Reported measurements

Experiments find that Fe (approximate, 298 K) has a Young's modulus of 219 GPa.
Experiments find that Be (hexagonal, 298 K) has a Young's modulus of 292.8 GPa.
Experiments find that Ti3Al (polycrystal, powder metallurgy, single-phase, Ti-15.2Al, 673 K) has a Young's modulus of 133.1 GPa.
Experiments find that UO2 (ceramic, sintered, 3-10% porosity) has a Young's modulus of 172 GPa.